{"formula": "K2MoO(O2)F4(H2O) (Mo to peroxo oxygen, for Mo-O)", "source": "measured", "bond length [Å]": 1.9}